LiYF4 (scheelite, for Li-F) by measurement -> bond length 1.902 Å
WO2 (for W-O) by measurement -> bond length 2 Å
CsCl (Fm-3m, film, rock-salt, thin layer on alkali halide substrate, for Cs-Cl) by measurement -> bond length 3.47 Å
AgCuS (Cmcm, stromeyerite, shortest Cu-S, for Cu-S) by measurement -> bond length 2.26 Å